[lab-measured] (NH4)Al(H2O)6(SO4)2(H2O)6 (Pa-3, tschermigite): unit cell = a = 12.248 Å
[lab-measured] SiP2O7 (Pa-3, AI (cubic)): unit cell = a = 22.428 Å
[lab-measured] UAl8Fe4 (I4/mmm, ThMn12 type): unit cell = c = 5.039 Å
[lab-measured] Ho3Co11B4 (P6/mmm, Ce3Co11B4 type, 298 K): unit cell = c = 9.846 Å
[lab-measured] Th(HAsO4)2(H2O) (hexagonal): unit cell = a = 7.64 Å, c = 14.12 Å
[lab-measured] V0.51C0.49 (Fm-3m, NaCl type, carbon-rich limit of VC phase, approximate composition): unit cell = a = 4.182 Å
[lab-measured] SrO2 (I4/mmm, tetragonal): unit cell = a = 3.57 Å, c = 6.63 Å
[lab-measured] Cs2CrO4 (beta-K2SO4 type): unit cell = a = 6.23 Å, b = 11.14 Å, c = 8.36 Å
[lab-measured] LiNbO3 (R3c, rhombohedral perovskite): unit cell = a = 5.138 Å, c = 13.848 Å
[lab-measured] Cr3B0.2P0.8 (tetragonal): unit cell = a = 9.134 Å, c = 4.545 Å
[lab-measured] EuHo2Te4 (rhombohedral EuEr2Te4 type): unit cell = a = 7.712 Å, c = 11.872 Å
[lab-measured] RbVF4(H2O)2 (B2/b setting, unique axis c, gamma 124.04 deg): unit cell = a = 11.921 Å, b = 9.114 Å, c = 6.343 Å
[lab-measured] ZrCl (R-3m, ZrCl type): unit cell = a = 3.41 Å, c = 26.66 Å
[lab-measured] PH3 (powder, I, cubic, P atoms on fcc lattice, 135 K): unit cell = a = 6.31 Å
[lab-measured] B2O3 (P3121): unit cell = a = 4.336 Å, c = 8.34 Å
[lab-measured] CdHg (body-centred tetragonal): unit cell = a = 3.94 Å, c = 2.916 Å
[lab-measured] HoSF (P63/mmc, powder, hexagonal β): unit cell = a = 4.04 Å, c = 16.5 Å
[lab-measured] UO2F2 (R-3m): unit cell = a = 4.21 Å, c = 15.72 Å
[lab-measured] Na4.74Nd4.26(O0.52F0.48)(SiO4)4 (I-4, tetragonal): unit cell = a = 12.126 Å, c = 5.466 Å
[lab-measured] Dy(OH)MoO4 (monoclinic): unit cell = a = 5.23 Å, b = 12.39 Å, c = 6.67 Å
[lab-measured] Ti8O15 (β, triclinic, A-centred cell, 298 K): unit cell = a = 5.57 Å, b = 7.1 Å, c = 37.46 Å
[lab-measured] Mn26Si45 (Nowotny chimney ladder): unit cell = a = 5.515 Å, c = 113.36 Å
[lab-measured] Ag2PbGeS4 (orthorhombic): unit cell = a = 10.231 Å
[lab-measured] KSbF6 (Ia-3, cubic): unit cell = a = 10.15 Å
[lab-measured] (CO2)7.42(H2O)46 (Pm-3n, structure I clathrate hydrate, 173 K): unit cell = a = 11.893 Å
[lab-measured] Sm2SnS5 (orthorhombic): unit cell = a = 11.18 Å
[lab-measured] MoC (face-centered cubic): unit cell = a = 4.28 Å
[lab-measured] Yb2AlB6 (powder, Y2ReB6 type): unit cell = a = 9.127 Å, b = 11.46 Å, c = 3.584 Å
[lab-measured] MnTiO3 (R-3, ilmenite): unit cell = a = 5.126 Å
[lab-measured] La0.9Eu0.05Tb0.05BO3 (powder, aragonite): unit cell = a = 5.834 Å, b = 8.181 Å, c = 5.082 Å
[lab-measured] UNi0.8Fe0.2Al (P-62m, powder, ZrNiAl type): unit cell = a = 6.736 Å, c = 4.003 Å
[lab-measured] Nd1.85Ce0.15CuO4 (ceramic, T' structure, tetragonal, as-sintered in air, unreduced, 298 K): unit cell = a = 3.947 Å, c = 12.073 Å